Experiment gives Sr3U2O9 (298.15 K) a formation enthalpy of -4620 kJ/mol.
Experiment gives ZnI2 (298 K) a formation enthalpy of -208.2 kJ/mol.